formula, source, band gap [eV]
"Ga2O3 (C2/m, β)", measured, 5.0
KBa2SnS4Cl (tetragonal), measured, 2.3
"SiC (4H, 300 K)", measured, 3.2
"InN (P63mc, film, wurtzite, strain-free value proposed from strained film, polarized transmission and photoluminescence, 10 K)", measured, 0.7
"Ga0.5In0.5P (film, subcell lattice-matched to Ge)", measured, 1.9
Al0.3Ga0.7As, measured, 1.9
"FeSi2 (β, direct, from optical measurements, approximate)", measured, 0.9
"PbS (Fm-3m, NaCl type, direct, at L point, 300 K)", measured, 0.4
Sb2Te3 (R-3m), measured, 0.2
"InP (cubic, direct)", measured, 1.4
Tl3SbS3, measured, 1.8
"TiO2 (I41/amd, anatase)", measured, 3.3
"AlAs (F-43m, zincblende, indirect, 300 K)", measured, 2.1
"MgF2 (approximate onset of band-to-band transitions, above 11.8 eV exciton band, optical absorption)", measured, 13.0
"PbTe (direct, 77 K)", measured, 0.2
"Sb2S3 (orthorhombic, approximate, 0 K)", measured, 1.7